{"formula": "Hg0.8Cd0.2Te (F-43m, zincblende, 4.2 K)", "source": "experimental", "static permittivity": 19.5}
{"formula": "ZnO (constant stress (unclamped), in the basal plane)", "source": "experimental", "static permittivity": 9.16}
{"formula": "Ba2Ti9O20 (ceramic, microwave frequency, commercial dielectric resonator)", "source": "experimental", "static permittivity": 40}
{"formula": "Be3Al2Si6O18 (beryl, at radio frequencies, along c)", "source": "experimental", "static permittivity": 6.16}
{"formula": "Ba3ZnNb2O9 (complex perovskite, at microwave frequency)", "source": "experimental", "static permittivity": 41.1}
{"formula": "BaTiO3 (ceramic, at 100 Hz, 298 K)", "source": "experimental", "static permittivity": 1240}
{"formula": "Ba3MgTa2O9 (ceramic, complex perovskite, microwave, about 10 GHz, doped with 1 mol% Mn)", "source": "experimental", "static permittivity": 25}
{"formula": "Ga2O3", "source": "experimental", "static permittivity": 9.8}
{"formula": "AgBr (low-temperature value where available)", "source": "experimental", "static permittivity": 10.6}
{"formula": "BeO (ceramic, at 9368 MHz, 99.25% BeO, about 95% dense, 473 K)", "source": "experimental", "static permittivity": 6.72}
{"formula": "Al2O3 (ceramic, 99.5% purity)", "source": "experimental", "static permittivity": 9.7}
{"formula": "CaCO3 (R-3c, calcite, at about 100 MHz, along c)", "source": "experimental", "static permittivity": 8}
{"formula": "LiNbO3 (unclamped (constant stress), along c)", "source": "experimental", "static permittivity": 28.7}
{"formula": "PbCl2 (at 0.5-3 MHz, 293 K)", "source": "experimental", "static permittivity": 33.5}
{"formula": "LiNbO3 (used for 4.2 GHz, along c)", "source": "experimental", "static permittivity": 28}
{"formula": "Bi0.38Sc0.38Pb0.62Ti0.62O3 (ceramic, rhombohedral perovskite, ε33, constant stress)", "source": "experimental", "static permittivity": 900}
{"formula": "Pb0.525Ca0.475Fe0.5083Nb0.475W0.0167O3 (ceramic, at microwave (GHz) frequency)", "source": "experimental", "static permittivity": 112.2}
{"formula": "PbZr0.6Ti0.4O3 (film, at 1 kHz, oriented film, along [111])", "source": "experimental", "static permittivity": 1200}
{"formula": "Si (representative value, very low audio frequency, 298 K)", "source": "experimental", "static permittivity": 11.8}
{"formula": "Ba3Sr2Nb4O15 (ceramic, at microwave frequencies)", "source": "experimental", "static permittivity": 50}
{"formula": "Ta2O5 (film, anodic oxide film grown on Ta/N)", "source": "experimental", "static permittivity": 27}
{"formula": "HgS (α, in the basal plane)", "source": "experimental", "static permittivity": 18.2}
{"formula": "Na0.68Ba0.192Bi0.064K0.064Nb0.68Ti0.32O3 (ceramic)", "source": "experimental", "static permittivity": 1850}
{"formula": "Sr2DySbO6 (tetragonal, at 1 MHz)", "source": "experimental", "static permittivity": 11.1}
{"formula": "Pb(Mg0.33333Nb0.66667)O3 (film, sol-gel thin film, at 1 kHz, along [111])", "source": "experimental", "static permittivity": 2200}
{"formula": "Ba0.4Sr0.6La4Ti4O15 (ceramic, microwave frequency)", "source": "experimental", "static permittivity": 45.4}
{"formula": "Pb0.6Sr0.4Ti0.4Zr0.6O3 (film, perovskite, at 10 kHz, maximum over DC bias sweep, annealed at 650 C, 298 K)", "source": "experimental", "static permittivity": 220}
{"formula": "LaGaO3 (ceramic, microwave frequency)", "source": "experimental", "static permittivity": 27}
{"formula": "Ta2O5 (amorphous, film, sputtered at 5 W/cm2, 0.3 Pa, O2 0.07)", "source": "experimental", "static permittivity": 30.9}
{"formula": "TeO2", "source": "experimental", "static permittivity": 23.44}
{"formula": "La5CrTi3O15 (ceramic, microwave frequency)", "source": "experimental", "static permittivity": 34.8}
{"formula": "Sr0.75Ba0.25Nb2O6 (Ce-doped)", "source": "experimental", "static permittivity": 3400}